Laboratory data

| formula | thermal conductivity [W/(cm K)], experimental |
|---|---|
| SrMoO4 (I41/a, scheelite, along c) | 0.041 |
| KH2PO4 (tetragonal, along a, 211.9 K) | 0.0173 |
| GaP0.1As0.9 (polycrystal, Te-, Se- or Si-doped, n = 2-4e18 cm-3, 273 K) | 0.22 |
| GaAs (zincblende) | 0.45 |